- Fe (298 K): Poisson's ratio (lab-measured) 0.299
- Zr (298 K): Poisson's ratio (lab-measured) 0.32
- Y: Poisson's ratio (lab-measured) 0.258
- CaCO3 (R-3c, calcite, isotropic average): Poisson's ratio (lab-measured) 0.31
- Y2O3 (polycrystal, 293 K): Poisson's ratio (lab-measured) 0.299
- B4.3C: Poisson's ratio (lab-measured) 0.15
- Mn2SiO4 (isotropic, derived from measured elastic moduli, 700 K): Poisson's ratio (lab-measured) 0.317
- Yb (α): Poisson's ratio (lab-measured) 0.207
- Ga2O3 (C2/m, β, Voigt average of measured single-crystal stiffnesses, 298 K): Poisson's ratio (lab-measured) 0.295
- Si (in {100} plane, along [100]): Poisson's ratio (lab-measured) 0.28
- Pt0.848Ir0.152: Poisson's ratio (lab-measured) 0.37
- ZnS (FLIR grade): Poisson's ratio (lab-measured) 0.29